Values from experiment

Si (electronically intrinsic, from modelling measured B profiles, for B) | experimental | activation energy of diffusion 3.46 eV
Ge (Fd-3m, diamond, for Ge) | experimental | activation energy of diffusion 3 eV
PdCu (Pm-3m, CsCl type, low H concentration, for H) | experimental | activation energy of diffusion 0.035 eV
Au (at 0.73-0.95 of melting point, for Pd) | experimental | activation energy of diffusion 2.02 eV